Values from experiment

composition, source, bulk modulus [GPa]
HCl (solid), experimental, 0.79